Values from experiment

[measured] Pm2O3 (C2/m, B-form (monoclinic)): density = 7.48 g/cm³
[measured] BeO (α, hexagonal, theoretical density): density = 3.008 g/cm³
[measured] Li2CO3 (given as specific gravity): density = 2.11 g/cm³
[measured] B: density = 2.463 g/cm³
[measured] Na2Hg3Sn2Se8 (tetragonal, calculated from X-ray cell): density = 5.854 g/cm³
[measured] Ge (77.2 K): density = 5.338 g/cm³
[measured] Mg2Al4Si5O18 (ceramic, cordierite, intrinsic density, excluding pores): density = 2.51 g/cm³
[measured] Ba2SnS4 (α, monoclinic, directly measured density): density = 4.09 g/cm³
[measured] KAlSi3O8 (sanidine): density = 2.5 g/cm³
[measured] K2Zr2O5 (Pnna, β): density = 4.08 g/cm³
[measured] LaOCuS (P4/nmm): density = 6.14 g/cm³
[measured] K2S2O5 (P21/m, K0_1 type): density = 2.34 g/cm³
[measured] KCl (given as specific gravity, 293 K): density = 1.984 g/cm³
[measured] CdCr2S4 (Fd-3m, spinel, experimental density): density = 4.23 g/cm³
[measured] CaMg(CO3)2: density = 2.872 g/cm³
[measured] HgTl2SnSe4 (tetragonal): density = 7.7871 g/cm³